{"formula": "SmCo2B2 (I4/mmm, 298 K)", "source": "measured", "unit cell": "a = 3.581 Å"}
{"formula": "HgBa2CuO4 (powder, 1201)", "source": "measured", "unit cell": "a = 3.883 Å, c = 9.536 Å"}
{"formula": "BN (P-6m2, α, hexagonal)", "source": "measured", "unit cell": "a = 2.504 Å, c = 6.661 Å"}
{"formula": "(NH4)InSnSe4 (tetragonal)", "source": "measured", "unit cell": "a = 8.373 Å, c = 6.719 Å"}
{"formula": "Rb2SnCl6 (Fm-3m, K2PtCl6 type (J11))", "source": "measured", "unit cell": "a = 10.12 Å"}
{"formula": "CuInSe2 (tetragonal)", "source": "measured", "unit cell": "a = 5.782 Å, c = 11.62 Å"}
{"formula": "PrB6 (cubic)", "source": "measured", "unit cell": "a = 4.13 Å"}
{"formula": "KAlP2O7 (monoclinic)", "source": "measured", "unit cell": "a = 7.329 Å"}
{"formula": "Cs2Ca(B4O5(OH)4)2(H2O)8", "source": "measured", "unit cell": "a = 11.516 Å, b = 12.856 Å, c = 16.798 Å"}
{"formula": "EuPt4Ge12 (Im-3, filled skutterudite)", "source": "measured", "unit cell": "a = 8.643 Å"}
{"formula": "ErP5O14 (monoclinic II)", "source": "measured", "unit cell": "a = 12.835 Å, b = 12.705 Å, c = 12.363 Å"}
{"formula": "Mg3Nd (β' fcc, precipitate in Mg alloy)", "source": "measured", "unit cell": "a = 7.36 Å"}
{"formula": "CaAl12O19 (P63/mmc, magnetoplumbite, along c)", "source": "measured", "unit cell": "c = 21.87 Å"}
{"formula": "Er6MnGe2S14 (P63)", "source": "measured", "unit cell": "a = 9.68 Å, c = 5.8 Å"}
{"formula": "Ca2MgAl2(SiO4)(Si2O7)(OH)2(H2O) (pumpellyite)", "source": "measured", "unit cell": "a = 8.81 Å, b = 5.94 Å, c = 19.14 Å"}
{"formula": "Na64Al64Si128O384(H2O)256 (Fd-3m, faujasite)", "source": "measured", "unit cell": "a = 24.7 Å"}